Measured properties

[experimental] Na (293 K): volume thermal expansion coefficient = 216 10⁻⁶/K
[experimental] S: volume thermal expansion coefficient = 183 10⁻⁶/K
[experimental] SiO2 (amorphous, fused silica, 300 K): volume thermal expansion coefficient = 1.65 10⁻⁶/K
[experimental] Pb (500 K): volume thermal expansion coefficient = 99 10⁻⁶/K
[experimental] BaSO4 (194 to 294 K): volume thermal expansion coefficient = 75 10⁻⁶/K
[experimental] Mn3Al2Si3O12 (garnet, 298 K): volume thermal expansion coefficient = 20 10⁻⁶/K
[experimental] POCl3 (mean over range, 90 to 194 K): volume thermal expansion coefficient = 190 10⁻⁶/K
[experimental] Sn (tetragonal, approximate, 423 K): volume thermal expansion coefficient = 80 10⁻⁶/K